Values from experiment

Experiment gives Al2O3 (ceramic, dense ceramic) a linear thermal expansion coefficient of 8 10⁻⁶/K.